VO2 has a band gap of around 0.65 eV.

Sm2Ti2O7 (Eg = 3.5 eV) is a wide-gap material.